By experiment, one obtains for Mn (γ) a Néel temperature of 515 K.
Measurements on Fe(OH)SO4 yield a Néel temperature of 111 K.
Measurements on PuPd3 (Pm-3m, AuCu3 type) yield a Néel temperature of 24 K.
By experiment, one obtains for Tb0.45Y0.55Ni2B2C a Néel temperature of 5.5 K.
By experiment, one obtains for IrMn3 (γ, atomically disordered) a Néel temperature of 730 K.
By experiment, one obtains for MnOOH (P21/m, monoclinic) a Néel temperature of 40 K.
Measurements on La2LiRuO6 (P21/c, double perovskite) yield a Néel temperature of 30 K.
Measurements on Ce yield a Néel temperature of 13 K.
Measurements on TbSe (Fm-3m) yield a Néel temperature of 52 K.
By experiment, one obtains for NdAlGa (P6/mmm, AlB2 type) a Néel temperature of 2.5 K.
By experiment, one obtains for Er0.75Pr0.25 (polycrystal) a Néel temperature of 42.8 K.
By experiment, one obtains for PbFe0.5Nb0.5O3 (approximate) a Néel temperature of 150 K.
By experiment, one obtains for SeNiO3 (Pnma, powder, perovskite) a Néel temperature of 104 K.
By experiment, one obtains for FeGe (P213, B20, bulk, helimagnetic ordering temperature) a Néel temperature of 278 K.
By experiment, one obtains for FeOOH (lepidocrocite) a Néel temperature of 73 K.
Measurements on LuCr(CN)6(H2O)4 (orthorhombic) yield a Néel temperature of 2.8 K.
Measurements on V2O3 yield a Néel temperature of 150 K.
Measurements on YBa2Cu3O6 (onset of magnetic order seen by muons) yield a Néel temperature of 450 K.
By experiment, one obtains for GdFeO3 a Néel temperature of 657 K.
Measurements on LaCaFeO4 yield a Néel temperature of 373 K.
Measurements on Rb2CoF4 (I4/mmm, K2NiF4 type) yield a Néel temperature of 101 K.
By experiment, one obtains for CeAg2Si2 a Néel temperature of 9.5 K.
Measurements on CsMnCl3(H2O)2 (orthorhombic, three-dimensional ordering) yield a Néel temperature of 4.89 K.
By experiment, one obtains for YBa2Cu2.52Fe0.48O6.4 (upper transition, k=[1/2,1/2,0]; reorders at lower T) a Néel temperature of 410 K.
By experiment, one obtains for Ho3Al5O12 (Ia-3d, garnet) a Néel temperature of 0.85 K.
By experiment, one obtains for GdSb (Fm-3m, rocksalt) a Néel temperature of 22.8 K.
By experiment, one obtains for Mn2Pd3 a Néel temperature of 643 K.
By experiment, one obtains for KFeCl3 (three-dimensional ordering of chain compound) a Néel temperature of 16 K.
By experiment, one obtains for NdMg3 (upper of two antiferromagnetic transitions, second at 2.8 K) a Néel temperature of 6.8 K.
Measurements on Sr2IrO4 (I41/acd, canted antiferromagnet, onset of weak ferromagnetism) yield a Néel temperature of 240 K.
Measurements on Nd0.5Bi0.5MnO3 (Pnma, orthorhombic perovskite, from maximum of dχ'/dT; competing weak ferromagnetism) yield a Néel temperature of 55 K.
Measurements on Er (antiferromagnetic to paramagnetic transition) yield a Néel temperature of 84 K.